{"formula": "Na2S (298 K)", "source": "measured", "density [g/cm³]": 1.9}
{"formula": "MgO (periclase)", "source": "measured", "density [g/cm³]": 3.6}